Measured properties

[measured] Cr (Im-3m, bcc): Néel temperature = 311 K